Laboratory data

Researchers measured SiO2 (amorphous, vitreous, type I vitreous silica, for Na, 443 to 523 K) and found that its activation energy of diffusion is 1.223 eV. Researchers measured RbCl (for Kr, 523 to 633 K) and found that its activation energy of diffusion is 2.6 eV. When Ti (beta, commercial-purity Ti, for Cr, 1198 to 1473 K) is measured, the activation energy of diffusion is 1.5308 eV. Researchers measured Li (low-temperature limit, for Li) and found that its activation energy of diffusion is 0.55 eV. When Cu2O (for O, 1303 to 1393 K) is measured, the activation energy of diffusion is 1.71 eV. When SiO2 (amorphous, film, thermal oxide, for Cu) is measured, the activation energy of diffusion is 1.2 eV. Researchers measured NaCl (anion diffusion via vacancy pairs only, from fit to tracer diffusion data, for Cl) and found that its activation energy of diffusion is 2.37 eV. Researchers measured Si (N pair, for N) and found that its activation energy of diffusion is 2.8 eV.